compound & method & formation enthalpy [kJ/mol] \\
\hline
NbCl5 (Nb2Cl10 type) & experiment & -797 \\